CdSe (at 2120 nm, hexagonal, d33) | lab-measured | second-harmonic coefficient 65.4 pm/V